Reported measurements

By experiment, one obtains for Ni (for Ni, 1253 to 1673 K) a diffusion prefactor D0 of 1.8 cm²/s. Measurements on Al2Fe (polycrystal, for Al, 793 to 903 K) yield a diffusion prefactor D0 of 3990 cm²/s. By experiment, one obtains for Re (for C, 1773 to 2273 K) a diffusion prefactor D0 of 0.1 cm²/s. By experiment, one obtains for U (polycrystal, γ, for Fe, 1060 to 1263 K) a diffusion prefactor D0 of 0.00027 cm²/s. By experiment, one obtains for U (gamma, for Mn, 1060 to 1211 K) a diffusion prefactor D0 of 0.00018 cm²/s. By experiment, one obtains for Cu0.454Ni0.546 (for Cu) a diffusion prefactor D0 of 2.3 cm²/s. Measurements on Nb (for Cr, 1216 to 1708 K) yield a diffusion prefactor D0 of 0.3 cm²/s. By experiment, one obtains for Si (neutral-vacancy component, for B) a diffusion prefactor D0 of 0.037 cm²/s. Measurements on Ge (intrinsic diffusion, for As) yield a diffusion prefactor D0 of 32 cm²/s. By experiment, one obtains for Fe (fcc, for C) a diffusion prefactor D0 of 0.12 cm²/s. By experiment, one obtains for Ca0.15Zr0.85O1.85 (15 mol% CaO stabilized, for O, 973 to 1373 K) a diffusion prefactor D0 of 0.01 cm²/s. Measurements on V (Im-3m, bcc, for V) yield a diffusion prefactor D0 of 0.29 cm²/s. By experiment, one obtains for Mg2SiO4 (for O, 1745 to 2007 K) a diffusion prefactor D0 of 0.029 cm²/s. Measurements on Co0.8Fe0.2 (fcc, interdiffusion, for Co-Fe, 1273 to 1673 K) yield a diffusion prefactor D0 of 0.012 cm²/s. By experiment, one obtains for Fe (Im-3m, α, for C, 787 to 1059 K) a diffusion prefactor D0 of 0.0079 cm²/s. Measurements on CdSe (for Ag, 295 to 673 K) yield a diffusion prefactor D0 of 0.0002 cm²/s.